Experimental results

ZnS (film, evaporated optical coating) | experimental | refractive index 2.35
CaWO4 (at 589 nm, scheelite, natural mineral, along c) | experimental | refractive index 1.936
MnAl6Si4O17(OH)2 (P21/m, at 589 nm, davreuxite, least principal value) | experimental | refractive index 1.66
Na3VO4(H2O)12 (at 535 nm, in the basal plane) | experimental | refractive index 1.515